Measured properties

Experiments find that Mn0.57Ni0.20Fe2.23O4 (K1, 90 K) has a magnetic anisotropy constant of -0.0095 MJ/m³.